Experimental results

Experiments find that Au2Bi (Fd-3m, at 400 nm, maldonite) has a reflectance of 47 %. Experiments find that C (Fd-3m, at 546 nm, diamond) has a reflectance of 17 %. Experiments find that Al (at 10600 nm) has a reflectance of 99 %. Experiment gives NiAs (at 400 nm, nickeline, R1, polarised minimum) a reflectance of 41 %. Experiments find that Cu6Hg3Sb4S12 (at 460 nm, gruzdevite) has a reflectance of 33 %. Experiments find that Ni2FeAs2 (at 580 nm, oregonite) has a reflectance of 50 %. Experiments find that Fe2O3 (R-3c, haematite, polished section, visible light, in the basal plane) has a reflectance of 30 %. Experiments find that CoAsS (Pca21, at 540 nm, cobaltite) has a reflectance of 50 %. Experiments find that Pd (at 2000 nm, smooth surface, 1628 K) has a reflectance of 68 %. Experiment gives Al (film, at 635.8 nm, evaporated in ultrahigh vacuum, unoxidized, composite data, 298 K) a reflectance of 91 %. Experiment gives Mo (at 10000 nm, bcc) a reflectance of 93 %. Experiments find that PbTe (at 650 nm, altaite) has a reflectance of 63 %. Experiment gives Cu3(CO3)2(OH)2 (at 546 nm, azurite, R2, maximum polarised reflectance, in air) a reflectance of 9.2 %. Experiment gives CuBiS2 (Pnma, at 400 nm, emplectite, R2, higher polarised reflectance) a reflectance of 31 %. Experiment gives FeNi2S4 (Fd-3m, at 700 nm, violarite) a reflectance of 47 %. Experiment gives Fe3S4 (Fd-3m, at 400 nm, greigite) a reflectance of 30 %. Experiment gives Ni11As8 (P41212, at 400 nm, maucherite, R1, lower reflectance of anisotropic section) a reflectance of 46 %. Experiments find that Ir0.9Os0.1 (at 556 nm, cubic, natural osmiridium, 10% Os) has a reflectance of 80 %. Experiments find that Ag2Te (P21/c, at 640 nm, hessite, R1 polarisation) has a reflectance of 38 %. Experiment gives Zn (at 630 nm, along c) a reflectance of 82 %. Experiment gives GeO2 (P42/mnm, at 589 nm, argutite (rutile type)) a reflectance of 11 %. Experiments find that CuFeS2 (at 600 nm, chalcopyrite, minimum) has a reflectance of 39 %. Experiments find that Sb (at 589 nm, derived from measured n and k) has a reflectance of 70 %. Experiment gives Cu (at 9000 nm, commercial copper, polished) a reflectance of 98 %.